As measured, MgSiO3 (perovskite, isothermal, pressure derivative assumed 4) is found to have a bulk modulus of 254 GPa.

As measured, LiF (adiabatic, from single-crystal elastic constants, 298 K) is found to have a bulk modulus of 70 GPa.